## Gd2(MoO4)3 (along c)
Experimental results
longitudinal speed of sound: 4.646 km/s

## GeO2 (polycrystal, α-quartz)
Experimental results
longitudinal speed of sound: 4.1 km/s

## (HfO2)0.9(Y2O3)0.1 (Fm-3m, fluorite, Hill average from single-crystal constants, 298 K)
Experimental results
longitudinal speed of sound: 5.681 km/s

## CaMgSi2O6 (diopside (pyroxene))
Experimental results
longitudinal speed of sound: 7.84 km/s